Measurements on Ni (99.99% purity, 373 K) yield a thermal conductivity of 83 W/(m K). By experiment, one obtains for SiO2 (amorphous, fused silica, 298 K) a thermal conductivity of 1.5 W/(m K). Measurements on CrB2 (ceramic, pressed and sintered, 298 K) yield a thermal conductivity of 22 W/(m K). Measurements on Al2O3 (α, 298 K) yield a thermal conductivity of 30 W/(m K).